Values from experiment

Sr (heat of atomisation at 298 K and 1 atm, 298 K) by measurement -> cohesive energy 39 kcal/mol
Cs (heat of atomization at 25 C, 298 K) by measurement -> cohesive energy 18.7 kcal/mol
Cr (Im-3m, bcc, latent heat of sublimation) by measurement -> cohesive energy 94 kcal/mol
C (graphite, standard atomization enthalpy) by measurement -> cohesive energy 171.3 kcal/mol
Th (enthalpy of atomisation at 298 K, 298 K) by measurement -> cohesive energy 137.5 kcal/mol
Fe (enthalpy of formation of gaseous atoms at 298 K, 298 K) by measurement -> cohesive energy 99.3 kcal/mol
W (298 K) by measurement -> cohesive energy 203 kcal/mol
Er by measurement -> cohesive energy 75.8 kcal/mol
In (298 K) by measurement -> cohesive energy 58 kcal/mol
Os (at 298.15 K or melting point, whichever is lower) by measurement -> cohesive energy 187 kcal/mol
Mn (α, sublimation enthalpy at 298 K, 298 K) by measurement -> cohesive energy 68.6 kcal/mol
Cd (heat of vaporization to atoms) by measurement -> cohesive energy 27 kcal/mol
Ne (solid, heat of sublimation at 0 K, 0 K) by measurement -> cohesive energy 0.45 kcal/mol
Rb (sublimation energy of the metal) by measurement -> cohesive energy 20.5 kcal/mol
Ag (heat of evaporation from the solid at high temperature, 923 to 1003 K) by measurement -> cohesive energy 64 kcal/mol
Rb (latent heat of vaporization) by measurement -> cohesive energy 20.6 kcal/mol
Ho (heat of sublimation) by measurement -> cohesive energy 71.1 kcal/mol
Y (P63/mmc, hcp, heat of sublimation at 25 C, 298 K) by measurement -> cohesive energy 101.29 kcal/mol
Ru (standard enthalpy of formation of gaseous atoms) by measurement -> cohesive energy 144 kcal/mol
Ir (heat of atomization at 25 C, 298 K) by measurement -> cohesive energy 160 kcal/mol
C (hexagonal, sublimation enthalpy to monatomic gas, 298.15 K) by measurement -> cohesive energy 171.29 kcal/mol
SiC by measurement -> cohesive energy 295 kcal/mol
RbI by measurement -> cohesive energy 125 kcal/mol
CdI2 (298 K) by measurement -> cohesive energy 126.4 kcal/mol
TaB2 (derived from the formation enthalpy) by measurement -> cohesive energy 502.9 kcal/mol
Sn by measurement -> cohesive energy 71 kcal/mol
Rb (enthalpy of atomization, 0 K) by measurement -> cohesive energy 19.8 kcal/mol
Gd by measurement -> cohesive energy 95 kcal/mol
Al (Fm-3m, ccp, enthalpy of atomization, 298 K) by measurement -> cohesive energy 78 kcal/mol
Al (enthalpy of sublimation) by measurement -> cohesive energy 77.5 kcal/mol
Ag (heat of sublimation at 298 K, 298 K) by measurement -> cohesive energy 68.4 kcal/mol
Os (at 298.15 K or the melting point, whichever is lower) by measurement -> cohesive energy 187 kcal/mol